Values from experiment

SrF2 (for F) by measurement -> interstitial migration energy 0.94 eV
Cu (stage I interstitial, for Cu) by measurement -> interstitial migration energy 0.12 eV
AgCl (Fm-3m, rocksalt, jump types not distinguished, no Debye-Hückel correction, for Ag) by measurement -> interstitial migration energy 0.15 eV
SrF2 (Fm-3m, fluorite, dilute LaF3-doped solid solution, for F) by measurement -> interstitial migration energy 0.74 eV
Fe (approximate, dissolved carbon interstitial, for C) by measurement -> interstitial migration energy 0.9 eV
Pd (for Pd) by measurement -> interstitial migration energy 0.1 eV
Si (neutral interstitial Fe, approximate, debated, for Fe) by measurement -> interstitial migration energy 0.84 eV
Si (interstitial 3d impurity, migration enthalpy from diffusion, for Co) by measurement -> interstitial migration energy 0.37 eV
AgBr (non-collinear interstitialcy jump, for Ag) by measurement -> interstitial migration energy 0.28 eV
Mo (for Mo) by measurement -> interstitial migration energy 0.083 eV
AgCl (collinear interstitialcy jump enthalpy, for Ag) by measurement -> interstitial migration energy 0.02 eV
Cu (Fm-3m, fcc, for Cu) by measurement -> interstitial migration energy 0.12 eV
W (bcc, self-interstitial, for W) by measurement -> interstitial migration energy 0.054 eV
Ag (fcc, self-interstitial, for Ag) by measurement -> interstitial migration energy 0.088 eV
AgBr (Fm-3m, rocksalt, noncollinear interstitialcy jump, for Ag) by measurement -> interstitial migration energy 0.27 eV
AgBr (direct (collinear) interstitialcy jump, for Ag) by measurement -> interstitial migration energy 0.058 eV
Si (self-interstitial, for Si) by measurement -> interstitial migration energy 0.49 eV
AgBr (for Ag) by measurement -> interstitial migration energy 0.28 eV
BaF2 (free interstitial, for F) by measurement -> interstitial migration energy 0.77 eV
AgCl (non-collinear interstitialcy, for Ag) by measurement -> interstitial migration energy 0.104 eV
AgBr (indirect (non-collinear) interstitialcy jump, for Ag) by measurement -> interstitial migration energy 0.274 eV
AgCl (Fm-3m, NaCl type, Ag+ interstitial, for Ag) by measurement -> interstitial migration energy 0.1 eV
AgCl (Fm-3m, rocksalt, jump types not distinguished, no Debye-Hückel correction, for Ag) by measurement -> interstitial migration energy 0.16 eV
Cu (fcc, self-interstitial, for Cu) by measurement -> interstitial migration energy 0.117 eV
Fe (Im-3m, α, carbon interstitial jumps, Snoek relaxation, for C) by measurement -> interstitial migration energy 0.83 eV
Si (negative charge state, approximate, for Si, 140 to 170 K) by measurement -> interstitial migration energy 0.35 eV
Ni (Fm-3m, fcc, self-interstitial <100> dumbbell, reorientation with migration, for Ni) by measurement -> interstitial migration energy 0.14 eV
GaAs (n-type, electron-irradiated, approximate, from defect annealing, for As) by measurement -> interstitial migration energy 0.51 eV